Researchers measured BN (hexagonal, bulk, approximate, in the basal plane, 298 K) and found that its thermal conductivity is 400 W/(m K). When HfN (typical recommended value, 773 K) is measured, the thermal conductivity is 16.5 W/(m K).